compound, source, unit cell
CaNH4P3O9 (monoclinic), measured, "a = 7.45 Å, b = 12.46 Å, c = 10.05 Å"
K0.6CrSe2, measured, a = 3.6 Å
"LiNi0.8Co0.15Al0.05O2 (R-3m, α-NaFeO2 type)", measured, "a = 2.86 Å, c = 14.17 Å"
"Fe2C (η, orthorhombic)", measured, "a = 4.7 Å, b = 4.32 Å, c = 2.83 Å"
AlSi5N7O (β), measured, a = 7.64 Å
"Nd3Ga5SiO14 (P321, Ca3Ga2Ge4O14 type)", measured, "a = 8.07 Å, c = 5.06 Å"
"ThOS (P4/nmm, PbFCl type)", measured, a = 3.97 Å
Yb2Si2O7 (C-type (thortveitite)), measured, "a = 6.79 Å, c = 4.68 Å"